- KRh2As2 (I4/mmm, ThCr2Si2 type, for Rh-As): bond length (lab-measured) 2.42 Å
- ZrSiO4 (shorter of two Zr-O distances, for Zr-O): bond length (lab-measured) 2.15 Å
- Mg1.42Fe0.58SiO4 (Pnma, olivine, mean over M1 and M2 octahedra, for (Mg,Fe)-O, 297 K): bond length (lab-measured) 2.13 Å
- SnO (for Sn-O): bond length (lab-measured) 2.231 Å
- PbLu3Nb6Cl15O6 (mean within Nb6 cluster, for Nb-Nb): bond length (lab-measured) 2.904 Å
- FeSiO3 (P21/c, clinoferrosilite, mean over M1 octahedron, for Fe-O): bond length (lab-measured) 2.137 Å
- CsBi0.6La0.4Nb2O7 (Pmc21, powder, shortest of six Nb-O distances, for Nb-O, 298 K): bond length (lab-measured) 1.73 Å
- Al4K12As8 (P-1, in dimeric anions, shorter bond, for Al-As): bond length (lab-measured) 2.33 Å
- NaAlFAsO4 (for As-O): bond length (lab-measured) 1.68 Å
- Co2SiO4 (olivine, mean of six, M2 site, for Co-O): bond length (lab-measured) 2.142 Å
- BAs (F-43m, sphalerite (B3), for B-As): bond length (lab-measured) 2.068 Å
- MnO (Fm-3m, B1, for Mn-O): bond length (lab-measured) 2.21 Å
- HfO2 (monoclinic, bond Ib of HfO7 polyhedron, for Hf-O): bond length (lab-measured) 2.174 Å
- CdTe (zincblende, for Cd-Te): bond length (lab-measured) 2.81 Å
- KBrO3 (R3m, KBrO3 type, for Br-O): bond length (lab-measured) 1.68 Å
- Ca2SiO4 (Pnma, olivine, mean Si-O distance, for Si-O, 297 K): bond length (lab-measured) 1.645 Å